Experimental results

When Zr80Rh20 (amorphous, film, 300 K) is measured, the resistivity is 171 μΩ cm.
Researchers measured W (polycrystal, powder metallurgy, read from smoothed curve) and found that its resistivity is 6.5 μΩ cm.
When NiRh2Se4 (C2/m, Cr3S4 type, 298 K) is measured, the resistivity is 500 μΩ cm.
Researchers measured Ni (polycrystal, 100 K) and found that its resistivity is 0.96 μΩ cm.
Researchers measured Pu (β, 405 K) and found that its resistivity is 110.5 μΩ cm.
When Sm (273 to 293 K) is measured, the resistivity is 90.9 μΩ cm.
Researchers measured Pu (C2/m, beta, body-centered monoclinic, high-temperature phase, not at room temperature) and found that its resistivity is 110.5 μΩ cm.
Researchers measured Ba (Im-3m, bcc, 300 K) and found that its resistivity is 34 μΩ cm.
Researchers measured Bi (273 K) and found that its resistivity is 106 μΩ cm.
Researchers measured V (Im-3m, bcc, 298 K) and found that its resistivity is 20 μΩ cm.
Researchers measured Hf (473 K) and found that its resistivity is 60.3 μΩ cm.
Researchers measured W (electrical conductivity, 273 K) and found that its resistivity is 4.76 μΩ cm.
When Y (hexagonal, in the basal plane, 298 K) is measured, the resistivity is 71.6 μΩ cm.
When Cu0.7Zn0.3 (30% Zn, 900 K) is measured, the resistivity is 18 μΩ cm.
Researchers measured U (α, value at 4 K subtracted, 300 K) and found that its resistivity is 31 μΩ cm.
Researchers measured Fe0.952Ni0.048 (293 K) and found that its resistivity is 19.9 μΩ cm.
Researchers measured Bi (trigonal, along c, 273 K) and found that its resistivity is 127 μΩ cm.
Researchers measured Re (hcp) and found that its resistivity is 21 μΩ cm.
When Bi2.2Sr1.8Ca1.05Cu2.1199Li0.0301O8 (in the basal plane, 300 K) is measured, the resistivity is 400 μΩ cm.
Researchers measured Cu0.902Zn0.098 (α (fcc), 90-10 brass by weight, annealed, 293 K) and found that its resistivity is 3.9 μΩ cm.
When Ag (195 K) is measured, the resistivity is 1.021 μΩ cm.
Researchers measured Ag (conductor metal, 293 K) and found that its resistivity is 1.626 μΩ cm.
Researchers measured Cu0.9695Pd0.0305 (273 K) and found that its resistivity is 4.21 μΩ cm.
Researchers measured Ni0.96Rh0.04 and found that its resistivity is 17.1 μΩ cm.